| compound | heat capacity [J/(mol K)], lab-measured |
|---|---|
| Cu0.706Zn0.294 (70/30 brass) | 24.3 |
| BeO (99.5% BeO, 300 K) | 25.8 |
| H3BO3 (298 K) | 81.3 |
| ZnCO3 (smithsonite, 298.15 K) | 80.05 |
| PbS (Fm-3m, galena, 298 K) | 49.5 |
| KSCN | 89 |
| Fe2O3 (hematite, 298 K) | 113 |
| Ag (mean over 20-100 C, 293 to 373 K) | 27 |
| C (graphite, pyrolytic, 273 K) | 7.69 |
| MnO2 (pyrolusite) | 54.4 |
| Zn (298 K) | 25.06 |
| U (α (orthorhombic), 293 K) | 27.9 |
| KO2 (corrected for impurities, 296.72 K) | 77.4 |
| Cu0.978Ni0.022 | 24.1 |
| SiC (298 K) | 26.86 |
| Au (293 K) | 26.4 |
| Pb | 27.7 |
| DyCl3 (298 K) | 100 |
| Na2W2O7 (296.26 K) | 214.3 |
| Zn | 26.14 |
| NaO2 (298 K) | 72.14 |
| SiC (alpha, 298 K) | 26.76 |
| Se (amorphous, vitreous, 298 K) | 24.6 |
| WC (300 K) | 35.72 |